With a band gap of 4.1 eV, SrS is a wide-gap material.

SrZnGeS4 is characterized by a band gap of about 3.63 eV.